Values from experiment

Experiment gives CrBr2 (four short bonds of 4+2 coordination, for Cr-Br) a bond length of 2.54 Å. Experiment gives Cs2Pt2(NO2)2(NH3)2Br6 (Pnma, N of NO2 ligand, for Pt-N) a bond length of 2.064 Å. Experiment gives HgSO4(H2O) (shortest of several Hg-O distances, for Hg-O) a bond length of 2.17 Å. Experiment gives BN (F-43m, powder, zincblende (B3), for B-N) a bond length of 1.566 Å. Experiments find that Co (fcc, for Co-Co, 298 K) has a bond length of 2.51 Å. Experiments find that HfCl4 (ZrCl4 type, shortest of the inequivalent bonds, for Hf-Cl) has a bond length of 2.295 Å. Experiments find that TeI3AsF6 (mean over AsF6 octahedron, for As-F) has a bond length of 1.7 Å. Experiment gives Sc6I11C2 (P-1, to apical Sc atoms, for Sc-C) a bond length of 2.08 Å. Experiment gives Y2O3 (Ia-3, cubic C-type (bixbyite), C2 site, longest of three pairs, for Y-O) a bond length of 2.337 Å. Experiment gives Sb2Tl7 (Im-3m, shortest Sb-Tl distance, for Sb-Tl) a bond length of 3.26 Å. Experiments find that Th2MnN3 (Immm, U2CrN3 type, for Th-N) has a bond length of 2.56 Å. Experiments find that Co (Fm-3m, β, fcc, for Co-Co) has a bond length of 2.52 Å. Experiment gives Ar (fcc, for Ar-Ar, 0 K) a bond length of 3.75 Å. Experiments find that Hg (R-3m, A10, for Hg-Hg) has a bond length of 2.999 Å. Experiments find that Ti2Nb6O12 (mean within Nb6 cluster, for Nb-Nb) has a bond length of 2.82 Å. Experiments find that SrIrO3 (C2/c, 6H, average in face-sharing Ir2O6 octahedron, for Ir-O) has a bond length of 2.03 Å. Experiment gives HoFeO3 (Pnma, shortest of three Fe-O distances, for Fe-O) a bond length of 1.998 Å. Experiment gives CoAs2 (P21/c, arsenopyrite type, anion-anion bond, for As-As, 298 K) a bond length of 2.462 Å. Experiment gives (NH4)2Cd(SO4)2(H2O)6 (Cd to water oxygen, four longer bonds of octahedron, for Cd-O) a bond length of 2.3 Å. Experiment gives Cu(NH3)2Cl2 (for Cu-Cl) a bond length of 2.76 Å. Experiment gives Fe90Zr10 (amorphous, annealed at 623 K, shorter of two fitted subshells, for Zr-Fe, 298 K) a bond length of 2.61 Å. Experiments find that PrOBr (P4/nmm, PbFCl type, for Pr-O) has a bond length of 2.377 Å. Experiments find that MoS2 (CdX2 type, for Mo-S) has a bond length of 2.42 Å. Experiment gives AlF3 (Fd-3m, η, pyrochlore, from structure fit, for Al-F) a bond length of 1.805 Å.